{"formula": "ZnS (thermal band gap, 300 K)", "source": "experimental", "band gap [eV]": 3.58}
{"formula": "Sb2Te3 (tetradymite, 298 K)", "source": "experimental", "band gap [eV]": 0.3}